Task: give the experimental result for Ti0.6930Nb0.2401Zr0.0492Ta0.0178 (Im-3m, polycrystal, β (bcc), composition converted from wt%).
Answer: Young's modulus 63 GPa

Task: give the experimental result for TiB2 (ceramic, hot-pressed).
Answer: Young's modulus 530 GPa

Task: give the experimental result for Be (grade I-70A).
Answer: Young's modulus 300 GPa

Task: give the experimental result for Zr (293 K).
Answer: Young's modulus 95 GPa

Task: give the experimental result for InP (F-43m, zincblende, derived from measured elastic constants, along [111], 300 K).
Answer: Young's modulus 113 GPa

Q: What Young's modulus has been measured for AlN (film, effective modulus E*, sputtered coating on stainless steel)?
A: 184 GPa.

Task: give the experimental result for Sn.
Answer: Young's modulus 45 GPa

Q: What Young's modulus has been measured for Fe76P16C4Si2Al2 (amorphous)?
A: 103 GPa.

Task: give the experimental result for Mg60Cu25Gd15 (amorphous).
Answer: Young's modulus 52 GPa

Task: give the experimental result for BeO (ceramic, extrapolated to zero porosity, 298 K).
Answer: Young's modulus 385 GPa

Task: give the experimental result for Al (fcc, derived from single-crystal elastic constants, along [531]).
Answer: Young's modulus 71 GPa

Q: What Young's modulus has been measured for CaSO4(H2O)2 (gypsum, minimum over directions, along 75.4 deg to the principal axis)?
A: 31 GPa.

Task: give the experimental result for Ti (polycrystal, commercial purity, grade 2, tensile, 573 K).
Answer: Young's modulus 79 GPa

Q: What Young's modulus has been measured for WC (P-6m2, WC type)?
A: 683 GPa.

Task: give the experimental result for Ni (99.8% pure, 300 K).
Answer: Young's modulus 214 GPa

Q: What Young's modulus has been measured for Si3N4 (whisker, tensile modulus along whisker axis)?
A: 380 GPa.

Q: What Young's modulus has been measured for Al (mean of various sources)?
A: 71 GPa.

Task: give the experimental result for Zr (polycrystal, quasistatic, commercial heat-exchanger material, 325 K).
Answer: Young's modulus 99 GPa

Task: give the experimental result for Si (lightly doped, along [111], 300 K).
Answer: Young's modulus 190 GPa

Task: give the experimental result for Al2O3 (probably elevated).
Answer: Young's modulus 353 GPa

Task: give the experimental result for Mn (293 K).
Answer: Young's modulus 201 GPa

Task: give the experimental result for Cu (Fm-3m, fcc, annealed).
Answer: Young's modulus 129 GPa

Q: What Young's modulus has been measured for Pd77.5Ag6Si16.5 (amorphous, using estimated density, 298 K)?
A: 85 GPa.

Task: give the experimental result for Fe (Im-3m, α).
Answer: Young's modulus 208 GPa